{"formula": "Sr0.52Ba0.48Nb2O6 (along c, 130 K)", "source": "experimental", "thermal conductivity [W/(m K)]": 1.1}
{"formula": "C (Fd-3m, diamond, 300 K)", "source": "experimental", "thermal conductivity [W/(m K)]": 2320}
{"formula": "LaSc3(BO3)4 (C2/c, monoclinic, undoped, 300 K)", "source": "experimental", "thermal conductivity [W/(m K)]": 3.2}
{"formula": "TiO2 (in the basal plane, 300 K)", "source": "experimental", "thermal conductivity [W/(m K)]": 7.4}
{"formula": "Mo (311 K)", "source": "experimental", "thermal conductivity [W/(m K)]": 151}
{"formula": "YAlO3 (doped with 1 at.% Nd, 298 K)", "source": "experimental", "thermal conductivity [W/(m K)]": 11}
{"formula": "CdSe (P63mc, hexagonal, undoped, along a)", "source": "experimental", "thermal conductivity [W/(m K)]": 6.2}
{"formula": "Mo (293 K)", "source": "experimental", "thermal conductivity [W/(m K)]": 147}
{"formula": "CaCl2(H2O)6 (solid)", "source": "experimental", "thermal conductivity [W/(m K)]": 1.1}
{"formula": "In (from smoothed fit to data, 298 K)", "source": "experimental", "thermal conductivity [W/(m K)]": 82}
{"formula": "PbS (300 K)", "source": "experimental", "thermal conductivity [W/(m K)]": 2.3}
{"formula": "KCr(SO4)2(H2O)12 (298 K)", "source": "experimental", "thermal conductivity [W/(m K)]": 1.9}
{"formula": "C (P63/mmc, graphite, approximate value, in the basal plane, 298 K)", "source": "experimental", "thermal conductivity [W/(m K)]": 2000}
{"formula": "Ar (solid, 5 K)", "source": "experimental", "thermal conductivity [W/(m K)]": 3.2}
{"formula": "Al2O3 (673 K)", "source": "experimental", "thermal conductivity [W/(m K)]": 13}
{"formula": "Si (film, polycrystalline, LPCVD, 1 um thick, B-doped 1.6e19 cm-3, 300 K)", "source": "experimental", "thermal conductivity [W/(m K)]": 46}
{"formula": "Zr (373 K)", "source": "experimental", "thermal conductivity [W/(m K)]": 22}
{"formula": "Sb2Te3 (R-3m, rhombohedral)", "source": "experimental", "thermal conductivity [W/(m K)]": 2.2}
{"formula": "Fe (773 K)", "source": "experimental", "thermal conductivity [W/(m K)]": 46}
{"formula": "CaCO3 (R-3c, calcite, along c, 303 K)", "source": "experimental", "thermal conductivity [W/(m K)]": 5}
{"formula": "Na0.99Ca0.01Al1.01Si2.99O8 (polycrystal, plagioclase (albite), mineral aggregate, average over orientations, 298 K)", "source": "experimental", "thermal conductivity [W/(m K)]": 2.3}
{"formula": "SiO2 (quartz)", "source": "experimental", "thermal conductivity [W/(m K)]": 9.6}
{"formula": "TaBe12 (ceramic, 1755 K)", "source": "experimental", "thermal conductivity [W/(m K)]": 38}
{"formula": "Fe (Im-3m, bcc, 293 K)", "source": "experimental", "thermal conductivity [W/(m K)]": 73}